Zinc silicon arsenide (ZnSiAs₂) (Eg = 1.7 eV) is a semiconductor. Another example is rhodium diarsenide (RhAs₂), with a bandgap of 1.15 eV. Take the bandgap of RhAsSb to be around 0.4 eV. The bandgap of LaFe₂As₂ is 0 eV, as it is metallic.